When Zn(HSeO3)2(H2O)2 (298.15 K) is measured, the formation enthalpy is -1775.3 kJ/mol.
When SnBr2 (298 K) is measured, the formation enthalpy is -266.1 kJ/mol.
Researchers measured TiF4 (amorphous) and found that its formation enthalpy is -1649 kJ/mol.
When CrB (298.15 K) is measured, the formation enthalpy is -75.3 kJ/mol.
When NaOH (298 K) is measured, the formation enthalpy is -427.77 kJ/mol.
Researchers measured HfO2 and found that its formation enthalpy is -1110 kJ/mol.
Researchers measured Na5P3O10(H2O)6 (298.15 K) and found that its formation enthalpy is -6194.8 kJ/mol.
Researchers measured Li2Se (average of two measurements, 298 K) and found that its formation enthalpy is -434.1 kJ/mol.